Values from experiment

| compound | hole mass [m_e], experimental |
|---|---|
| AlSb (298 K) | 0.5 |
| ZnSiP2 (I-42d, 300 K) | 0.4 |
| ZnSb (orthorhombic) | 0.53 |
| InAs | 0.3 |